Au (ccp) by measurement -> melting point 1063 °C
PuCl3 by measurement -> melting point 760 °C